Reported measurements

By experiment, one obtains for Si ((111) face, photoelectric threshold, minutes after vacuum cleavage, p-type) an ionisation energy of 5.2 eV.
By experiment, one obtains for Mn2V2O7 (film) an ionisation energy of 5.5 eV.
Measurements on SiC (hexagonal) yield an ionisation energy of 7 eV.
By experiment, one obtains for ZnSe ((110) face) an ionisation energy of 6.8 eV.
Measurements on AgBr (p-type) yield an ionisation energy of 6 eV.
By experiment, one obtains for InAs an ionisation energy of 5.4 eV.
Measurements on Mg3Sb2 (photoemission threshold) yield an ionisation energy of 3.8 eV.
Measurements on AlSb ((110) face) yield an ionisation energy of 5.2 eV.